Experimental results

By experiment, one obtains for Ti2SC (along c) a linear thermal expansion coefficient of 8.7 10⁻⁶/K. By experiment, one obtains for As2Se3 (amorphous, glass, below Tg, 300 to 500 K) a linear thermal expansion coefficient of 22 10⁻⁶/K. Measurements on CdS (hexagonal, in the basal plane, 323 to 773 K) yield a linear thermal expansion coefficient of 5 10⁻⁶/K. By experiment, one obtains for TaC (polycrystal, 298 to 1273 K) a linear thermal expansion coefficient of 6.7 10⁻⁶/K. By experiment, one obtains for Sc (along c, 1200 K) a linear thermal expansion coefficient of 17 10⁻⁶/K. Measurements on HfC (mean) yield a linear thermal expansion coefficient of 6.6 10⁻⁶/K. By experiment, one obtains for YBa2Cu3O7 (approximate, in the basal plane, 100 K) a linear thermal expansion coefficient of 4 10⁻⁶/K. By experiment, one obtains for BN (h-BN, along a, 573 K) a linear thermal expansion coefficient of -2.9 10⁻⁶/K. By experiment, one obtains for Ti5Si3 (hexagonal, along a) a linear thermal expansion coefficient of 7 10⁻⁶/K. Measurements on AgGaTe2 (I-42d, powder, chalcopyrite, along a, 667 K) yield a linear thermal expansion coefficient of 16 10⁻⁶/K. By experiment, one obtains for Ca2Th(Si8O20) (tetragonal, along c, 1173 K) a linear thermal expansion coefficient of 5.8 10⁻⁶/K. Measurements on Zr (273 to 373 K) yield a linear thermal expansion coefficient of 5 10⁻⁶/K. Measurements on KH2PO4 (along c, 200 K) yield a linear thermal expansion coefficient of 34 10⁻⁶/K. By experiment, one obtains for InN (P63mc, wurtzite, along c, 100 to 673 K) a linear thermal expansion coefficient of 2.6 10⁻⁶/K. Measurements on NbB2 (along a, 1000 to 2300 K) yield a linear thermal expansion coefficient of 8.3 10⁻⁶/K. Measurements on TiC (2273 K) yield a linear thermal expansion coefficient of 10 10⁻⁶/K.